Values from experiment

Experiments find that Ge (p-type, about 1e14 cm-3 acceptors, 10 K) has a thermal conductivity of 18 W/(cm K).
Experiment gives Ni (373.2 K) a thermal conductivity of 0.827 W/(cm K).
Experiments find that SrTiO3 (ceramic, sintered, 433.2 K) has a thermal conductivity of 0.05 W/(cm K).
Experiment gives Cr (high-purity, 600 K) a thermal conductivity of 0.807 W/(cm K).
Experiments find that Si (lattice part, 300 K) has a thermal conductivity of 1.56 W/(cm K).
Experiments find that Sm (α, 298 K) has a thermal conductivity of 0.133 W/(cm K).
Experiments find that GaN (film, epitaxial layer on foreign substrate) has a thermal conductivity of 1.3 W/(cm K).
Experiments find that Al (99.996+% pure, 300 K) has a thermal conductivity of 2.37 W/(cm K).
Experiments find that Ni (1200 K) has a thermal conductivity of 0.761 W/(cm K).
Experiment gives C (Fd-3m, diamond, Type I diamond, 298.15 K) a thermal conductivity of 9 W/(cm K).
Experiments find that Cr (high-purity, 1000 K) has a thermal conductivity of 0.654 W/(cm K).
Experiments find that Bi2(SnO3)3 (ceramic, sample density 7.64 g/cm3, 339.3 K) has a thermal conductivity of 0.0259 W/(cm K).
Experiments find that Be (P63/mmc, hcp, 298 K) has a thermal conductivity of 2.01 W/(cm K).
Experiment gives In (150 um thick sample, 350 K) a thermal conductivity of 0.6 W/(cm K).
Experiments find that C (Fd-3m, diamond, natural type IIa, averaged literature data, 300 K) has a thermal conductivity of 21.9 W/(cm K).
Experiment gives Ni (high-purity, 600 K) a thermal conductivity of 0.656 W/(cm K).